Experimental results

Fe (298 K) was studied experimentally, and its elastic constant C44 equals 111 GPa.
As measured, Sc (P63/mmc, α, hcp, 300 K) is found to have an elastic constant C44 of 28 GPa.